TiN (cubic) was studied experimentally, and its linear thermal expansion coefficient equals 6.61 10⁻⁶/K. CsI (polycrystal, pressed pellet, 303 to 348 K) was studied experimentally, and its linear thermal expansion coefficient equals 55 10⁻⁶/K. B4C (trigonal) was studied experimentally, and its linear thermal expansion coefficient equals 5.5 10⁻⁶/K. As measured, BN (P63/mmc, hexagonal, along a, 600 K) is found to have a linear thermal expansion coefficient of -1.4 10⁻⁶/K.